Experimental results

compound & method & effective paramagnetic moment [μB] \\
\hline
Ho (P63/mmc, hcp, for Ho, 298 K) & experiment & 11.2 \\
(Ti0.99V0.01)2O3 (per V atom, fitted above 2 K, for V) & experiment & 3.3 \\
Co0.1Mg0.9Al2O4 (Fd-3m, spinel, quenched from 1100 C, for Co) & experiment & 4.28 \\
Au0.951Fe0.049 (quenched, fit just above T0, enhanced by superparamagnetic clustering, for Fe) & experiment & 4.8 \\
NdS (for Nd, 298 K) & experiment & 3.23 \\
SmBa2Cu3O7 (for Sm) & experiment & 0.73 \\
IrF6 (from Curie-Weiss fit, for Ir) & experiment & 2.9 \\
HoP (for Ho) & experiment & 10.21 \\
CsRu(SO4)2(H2O)12 (for Ru, 300 K) & experiment & 1.92 \\
Na2Mn(NO3)4 (for Mn) & experiment & 6 \\
La0.35Th0.65 (polycrystal, fcc, dilute Ce impurities in this host, host susceptibility subtracted, Curie-Weiss fit, for Ce) & experiment & 2.56 \\
Pr0.9Ir4Sb10.2Sn1.8 (Im-3, filled skutterudite, for Pr) & experiment & 3.66 \\
LuMn6Sn6 (for Mn) & experiment & 3.47 \\
NiPS3 (raised by strong short-range magnetic correlations, for Ni) & experiment & 3.9 \\
Co0.995Ni0.005Sb3 (polycrystal, per Ni, undoped CoSb3 susceptibility subtracted, for Ni) & experiment & 1.843 \\
FeCl3 (for Fe) & experiment & 5.6 \\
NdRhGe (Pnma, TiNiSi type, for Nd) & experiment & 3.73 \\
Mn0.25TaS2 (fit above 650-700 K, for Mn) & experiment & 5.6 \\
K2Mn(NO)(CN)5 (for Mn) & experiment & 1.73 \\
Mn0.0208Cu0.9792 (slow-cooled solid solution, for Mn) & experiment & 5.06 \\
CoF2 (P42/mnm, rutile, for Co) & experiment & 5.13 \\
Ho0.4Gd0.6Al2 (average over both rare earths) & experiment & 8.99 \\
La1.85Sr0.15Cu0.7Ni0.3O4 (tetragonal, fit 150-300 K with temperature-independent term, for Ni) & experiment & 1.8 \\
USb (for U) & experiment & 3.85 \\
Cr7S8 (for Cr, 600 to 1200 K) & experiment & 5.04 \\
(NH4)3VF6 (for V, 298 K) & experiment & 2.79 \\
TbH2 (apparent moment at ordinary temperatures, for Tb) & experiment & 9.8 \\
Ni (Curie-Weiss fit above 1173 K, for Ni) & experiment & 1.91 \\
UCu5 (for U) & experiment & 2.3 \\
NpBe13 (Fm-3c, NaZn13 type, approximate, for Np) & experiment & 2.7 \\
RbMnF5 (approximate value, for Mn) & experiment & 3.9 \\
VBr3 (for V, 195 K) & experiment & 2.58 \\